Experimental results

- Al2O3 (ceramic, sintered, density 3.90 g/cm3, about 98% dense): Young's modulus (experimental) 370 GPa
- B4C (whisker, representative value): Young's modulus (experimental) 483 GPa
- TiSi2 (ε, 293 K): Young's modulus (experimental) 259 GPa
- Al (bulk, 2000 um thick, nanoindentation, 298 K): Young's modulus (experimental) 73 GPa